## BN (hexagonal, 298 K)
Measured results
formation enthalpy: -252.3 kJ/mol

## Ca(BO2)2 (Pbcn, 298 K)
Measured results
formation enthalpy: -2031 kJ/mol

## Ag2O (298 K)
Measured results
formation enthalpy: -30.13 kJ/mol

## Fe18Si12O40(OH)10 (deerite, 298 K)
Measured results
formation enthalpy: -18350 kJ/mol

## RuS2 (298 K)
Measured results
formation enthalpy: -196.6 kJ/mol

## PrH2.8
Measured results
formation enthalpy: -231.5 kJ/mol

## NH4HCO3 (298 K)
Measured results
formation enthalpy: -847 kJ/mol

## Er(NO3)3(H2O)6 (hexahydrate)
Measured results
formation enthalpy: -3014.2 kJ/mol

## BeCl2 (α', 298 K)
Measured results
formation enthalpy: -489.9 kJ/mol

## Mg3Si4O10(OH)2 (talc, 298 K)
Measured results
formation enthalpy: -5922.5 kJ/mol

## RbH (298 K)
Measured results
formation enthalpy: -54.4 kJ/mol

## Yb2O3 (Ia-3, C-type cubic (bixbyite), 298 K)
Measured results
formation enthalpy: -1810 kJ/mol